Laboratory data

- Na2CO3 (P63mc, α, hexagonal, phase stable above 450 C): unit cell (experimental) a = 5.215 Å, c = 6.584 Å
- Cu3AsS4 (enargite): unit cell (experimental) a = 7.407 Å, b = 6.436 Å, c = 6.154 Å
- W2N (β (L'1)): unit cell (experimental) a = 4.12 Å
- Pr2Fe17N3: unit cell (experimental) a = 8.77 Å, c = 12.64 Å
- EuCuGe (TiNiSi type): unit cell (experimental) a = 7.342 Å, b = 4.372 Å, c = 7.55 Å
- Ba2MnF6 (I4/mmm, tetragonal, Bi2NbO5F type, quenched from 10 kbar and 700 C): unit cell (experimental) a = 4.148 Å, c = 16.791 Å
- CoFe2O4 (spinel): unit cell (experimental) a = 8.39 Å
- Mo3C2 (Fm-3m, α, cubic B1, quenched, 40.0-40.8 at.% C): unit cell (experimental) a = 4.281 Å